Values from experiment

By experiment, one obtains for Mn3Rh (Pm-3m, L1_2 (Cu3Au type), ordered) a Néel temperature of 841 K.
By experiment, one obtains for HoAs a Néel temperature of 4.8 K.
By experiment, one obtains for Cu2FeGeS4 (briartite) a Néel temperature of 12.3 K.
By experiment, one obtains for Ni(IO3)2(H2O)2 (β) a Néel temperature of 3.04 K.
Measurements on LaMnO3 (small Mn4+ content, up to 5%) yield a Néel temperature of 150 K.
By experiment, one obtains for UO2 (Fm-3m, CaF2 type) a Néel temperature of 31 K.
Measurements on BaFe2As2 (Fe sublattice, undoped) yield a Néel temperature of 143 K.
By experiment, one obtains for LiFeO2 (cubic) a Néel temperature of 90 K.
By experiment, one obtains for PrBa2Cu3O7 (approximate) a Néel temperature of 17 K.
Measurements on UAs0.6Se0.4 (Fm-3m, rocksalt, approximately constant for Se fraction up to 0.40) yield a Néel temperature of 130 K.
By experiment, one obtains for YbCu3Al2 a Néel temperature of 2 K.
Measurements on Ho yield a Néel temperature of 131.55 K.
By experiment, one obtains for FeTiO3 (R-3, ilmenite) a Néel temperature of 55 K.
Measurements on SrVO2H yield a Néel temperature of 378 K.
By experiment, one obtains for FeF3 (Fd-3m, powder, pyrochlore) a Néel temperature of 18 K.
Measurements on Fe2O3 (hematite) yield a Néel temperature of 950 K.
Measurements on NdBa2Cu3O6.35 (approximate) yield a Néel temperature of 230 K.
Measurements on NaFeF4 (powder) yield a Néel temperature of 111.5 K.
Measurements on CeIr(In0.925Cd0.075)5 (powder, approximate, inhomogeneous antiferromagnetic order) yield a Néel temperature of 2.3 K.
Measurements on Sr2CuO3 yield a Néel temperature of 5 K.
By experiment, one obtains for Gd12Br17C6 (approximate) a Néel temperature of 30 K.
Measurements on Pd2MnIn (L21/B2) yield a Néel temperature of 142 K.
By experiment, one obtains for MnBr2(H2O)4 (approximate) a Néel temperature of 2.15 K.
By experiment, one obtains for NdCrO3 a Néel temperature of 214 K.
Measurements on ErBa2Cu4O8 (powder, Er ordering, approximate) yield a Néel temperature of 0.49 K.
By experiment, one obtains for SmRu2Si2 a Néel temperature of 7 K.
Measurements on EuFe2As2 (ordering of Fe sublattice) yield a Néel temperature of 190 K.
By experiment, one obtains for Cr0.98Mn0.02 (approximate) a Néel temperature of 500 K.
By experiment, one obtains for Ni(NO3)2(H2O)2 a Néel temperature of 4.2 K.
By experiment, one obtains for DyCu2Ge2 a Néel temperature of 8 K.
Measurements on PrBa2Cu3O6.35 (Pr sublattice ordering) yield a Néel temperature of 11 K.
By experiment, one obtains for BaMnFeF7 a Néel temperature of 85 K.